compound	bond length (measured) [Å]
BaNd2ZnO5 (I4/mcm, shortest Nd-O distance, for Nd-O)	2.299